Values from experiment

composition, source, effective paramagnetic moment [μB]
"ReOF4 (for Re, 198 K)", lab-measured, 1.29
"PrFeO3 (Pnma, for Pr)", lab-measured, 3.6
"Fe0.00614Cu0.99386 (Curie-Weiss fit at high temperature, for Fe)", lab-measured, 5.9
"MnI2 (CdI2 type, for Mn)", lab-measured, 5.88
"(NH4)Fe(SO4)2(H2O)12 (for Fe, 300 K)", lab-measured, 5.89
"K2TcF6 (P-3m1, K2GeF6 type, for Tc)", lab-measured, 3.95
Ho0.8Gd0.2Al2 (average per rare-earth atom), lab-measured, 10
"CuSO4(H2O)5 (from Curie constant, for Cu)", lab-measured, 1.92
"PuF3 (LaF3 type, for Pu)", lab-measured, 1
CrOF2 (for Cr), lab-measured, 1.1
"(NH4)2Fe(SO4)2(H2O)6 (for Fe, 298 K)", lab-measured, 5.5
"Tm2O3 (body-centred cubic, for Tm)", lab-measured, 7.39
"FeS (troilite, Fe1-xS, x near 0, for Fe)", lab-measured, 5.5
"NpS (Fm-3m, NaCl type, for Np)", lab-measured, 2.1
Tb0.6Gd0.4Al2 (average per rare-earth atom), lab-measured, 9.06
Mn3Ge2 (for Mn), lab-measured, 2.35
"Cs2RhCl6 (Fm-3m, K2PtCl6 type, for Rh, 78 K)", lab-measured, 1.4
"CrCl2(H2O)4 (for Cr, 295 K)", lab-measured, 4.94
"VCl2 (at the stated temperature, no Weiss correction, for V, 90 K)", lab-measured, 1.49
"Au0.924Fe0.076 (quenched, fit just above T0, enhanced by superparamagnetic clustering, for Fe)", lab-measured, 7.1
TmS (for Tm), lab-measured, 7.42
"CoGa2O4 (Fd-3m, spinel, quenched from 1273 K, for Co)", lab-measured, 4.97
"Cs2CuCl4 (tetragonal, field perpendicular to c, for Cu)", lab-measured, 1.96
"TmS (apparent moment at ordinary temperatures, for Tm)", lab-measured, 7
EuB6 (for Eu), lab-measured, 7.6
Cu(NH3)4(NO2)2 (for Cu), lab-measured, 1.82
"NdAlO3 (powder, Curie-Weiss fit, for Nd, 325 to 550 K)", lab-measured, 3.87
Cr(NH3)6I3 (for Cr), lab-measured, 3.6
"RhF4 (for Rh, 293 K)", lab-measured, 1.1
Cs3CoCl5 (for Co), lab-measured, 4.57
"K5Ti(CN)8 (for Ti, 197 K)", lab-measured, 1.7
"UFe2Al10 (YbFe2Al10 type, Curie-Weiss fit above 150 K, for U, along [001])", lab-measured, 3.14